Values from experiment

According to lab measurements, CoSb3 (Im-3, skutterudite, 298 K) has a longitudinal speed of sound of 4623 m/s.